composition & method & unit cell \\
\hline
Hg6Si2O7 (edgarbaileyite) & experiment & a = 11.76 Å, b = 7.68 Å, c = 5.99 Å \\
SnSSe (P-3m1, CdI2 type (C6)) & experiment & a = 3.72 Å \\
NaBiS2 (LiFeO2 type (NaCl superstructure or random)) & experiment & a = 5.78 Å \\
MgTa2O6 (P42/mnm, trirutile) & experiment & a = 4.72 Å, c = 9.2 Å \\
FeWO4 (wolframite) & experiment & a = 4.73 Å, b = 5.71 Å, c = 4.96 Å \\
Li14(Ge0.5P0.5O4)4 (powder, γII-Li3PO4 type) & experiment & a = 10.7 Å, b = 6.18 Å, c = 5.06 Å \\
Ca2SiO4 (α') & experiment & a = 20.53 Å, b = 9.5 Å, c = 5.59 Å \\
Co9S8 (Fm-3m, cobalt pentlandite) & experiment & a = 9.97 Å \\
Sr3Fe2O7 (I4/mmm, ceramic, n = 2 Ruddlesden-Popper, oxygen-deficient (7-delta), in air, 298 K) & experiment & a = 3.87 Å, c = 20.16 Å \\
Na2UO4 (α) & experiment & a = 9.74 Å, b = 5.72 Å, c = 3.49 Å \\
TiNiSn (F-43m, half-Heusler) & experiment & a = 5.94 Å \\
ErNi0.9Ga1.1 (KHg2 type) & experiment & a = 6.84 Å, b = 4.27 Å, c = 7.37 Å \\
HgCr2S4 (Fd-3m, spinel) & experiment & a = 10.23 Å \\
Al2Si2O5(OH)4 (powder, kaolinite, natural mineral in host rock) & experiment & a = 5.14 Å, b = 8.96 Å, c = 7.39 Å \\
Yb2V2O7 (Fd-3m, cubic) & experiment & a = 9.93 Å \\
Ag3Mn2Pb4Sb7As4S24 (oyonite) & experiment & a = 19.18 Å, b = 12.78 Å, c = 8.18 Å \\